Reported measurements

## Cr5B3 (I4/mcm, Cr5B3 type, incongruent)
Measured results
melting point: 1900 °C